Experimental results

- Mn7(AsO4)2(OH)8 (P21/c, allactite, calculated from X-ray cell): density (measured) 3.94 g/cm³
- (NH4)2Mg2(SO4)3 (P213, efremovite, from X-ray cell): density (measured) 2.52 g/cm³
- Au (Fm-3m, directly measured): density (measured) 19.3 g/cm³
- Eu5Sn3S12 (orthorhombic Pm2_1b): density (measured) 5.4 g/cm³
- Bi2Te3 (rhombohedral, 293 K): density (measured) 7.7 g/cm³
- KAlSi3O8 (orthoclase, natural, Or90.5Ab7.1An2.4): density (measured) 2.5632 g/cm³
- GaAs0.6P0.4 (300 K): density (measured) 4.88 g/cm³
- Al2SiO4F2 (topaz, blue natural gem): density (measured) 3.56 g/cm³
- Sb2Te3 (hexagonal): density (measured) 6.52 g/cm³
- IrTe3 (298 K): density (measured) 9.5 g/cm³
- MoF6 (cubic, bcc, 278 K): density (measured) 2.88 g/cm³
- Si2N2O (sinoite, calculated density): density (measured) 2.84 g/cm³
- Ag3AuS2 (uytenbogaardtite, calculated from cell): density (measured) 8.45 g/cm³
- Mn3Al2(SiO4)3 (spessartite garnet, natural gem mineral): density (measured) 4.15 g/cm³
- FeSiO3 (orthoferrosilite): density (measured) 3.9 g/cm³
- K3BP3O9(OH)3 (monoclinic, calculated from X-ray cell): density (measured) 2.471 g/cm³
- HgS (powder, artificial vermilion, specific gravity): density (measured) 8.09 g/cm³
- Ce (Im-3m, δ, bcc, phase stable above 730 C): density (measured) 6.67 g/cm³
- Na6K2Si6Al6O24(SO4)(H2O)2 (P63, pitiglianoite, calculated from X-ray cell): density (measured) 2.394 g/cm³
- W (printed as specific gravity): density (measured) 19.3 g/cm³
- Pb5Sb4S11 (boulangerite): density (measured) 6.23 g/cm³
- Mg3(OH)2Si4O10 (Cc, talc 2M1): density (measured) 2.8 g/cm³
- Fe0.879Si0.121 (6.5 wt% Si): density (measured) 7.48 g/cm³
- Be3N2 (α, cubic, theoretical): density (measured) 2.71 g/cm³
- FeCl2 (lawrencite, 298 K): density (measured) 3.16 g/cm³
- CaF2 (Fm-3m, fluorite, green synthetic crystal, probably doped): density (measured) 3.186 g/cm³
- BaAl2Si2O8 (hexacelsian, 298 K): density (measured) 3.26 g/cm³
- Na2PtCl6(H2O)6 (triclinic): density (measured) 2.5 g/cm³
- Ba(Gd0.5Re0.5)O3 (perovskite-type): density (measured) 7.912 g/cm³
- TaC0.50 (β (hexagonal Ta2C)): density (measured) 15.05 g/cm³
- NaBePO4 (beryllonite, pure material): density (measured) 2.84 g/cm³
- Sc (P63/mmc, α, hcp): density (measured) 3.02 g/cm³